GaP (extrapolated to 0 K, Varshni fit, 0 K) by measurement -> band gap 2.34 eV
MgSiP2 (pseudodirect, E perpendicular to c, photoconductivity, 298 K) by measurement -> band gap 2.03 eV
Si (indirect, approximate) by measurement -> band gap 1.12 eV
ZnSnAs2 (F-43m, sphalerite, 298 K) by measurement -> band gap 0.7 eV
P (violet-P11) by measurement -> band gap 2.0 eV
ZnSnAs2 (F-43m, sphalerite, approximate, high-temperature form, 298 K) by measurement -> band gap 0.7 eV
AlN (300 K) by measurement -> band gap 6.01 eV
Bi2Se3 (approximate, topological insulator bulk gap) by measurement -> band gap 0.3 eV
Ga0.13In0.87As0.37P0.63 (300 K) by measurement -> band gap 1.05 eV
Fe2O3 (R-3c, hematite (α, corundum)) by measurement -> band gap 2.2 eV
GaAs (400 K) by measurement -> band gap 1.38 eV
In0.73Ga0.27As0.60P0.40 (direct, lattice-matched to InP) by measurement -> band gap 0.95 eV
CuBr (F-43m, zinc blende, direct, 0 K) by measurement -> band gap 3.07 eV
NaI (reflection spectra, 78 K) by measurement -> band gap 5.86 eV
GaN (P63mc, wurtzite, direct, unstrained, from exciton positions, 300 K) by measurement -> band gap 3.44 eV
SrTiO3 (n-type) by measurement -> band gap 3.4 eV
Ba6Ga2SnSe11 (monoclinic) by measurement -> band gap 1.99 eV
NaBr (reflection spectra, 78 K) by measurement -> band gap 7.13 eV
InSb (300 K) by measurement -> band gap 0.17 eV
PbI2 (bulk crystal) by measurement -> band gap 2.52 eV
WS2 (2H, four layers thick) by measurement -> band gap 1.47 eV
ZnS (direct) by measurement -> band gap 3.8 eV
YMoB4 (resistivity vs temperature) by measurement -> band gap 0.28 eV
InSe (γ) by measurement -> band gap 1.29 eV
InP (bulk, approximate) by measurement -> band gap 1.4 eV
CuInSe2 (I-42d, chalcopyrite, approximate) by measurement -> band gap 1.02 eV
BaTiO3 (tetragonal) by measurement -> band gap 3.5 eV
In2O3 (Ia-3, bixbyite) by measurement -> band gap 2.9 eV
PbGd2Te4 by measurement -> band gap 0.46 eV
SnBr2 by measurement -> band gap 3.4 eV
CuGaS2 by measurement -> band gap 2.43 eV
In0.52Al0.48As by measurement -> band gap 1.5 eV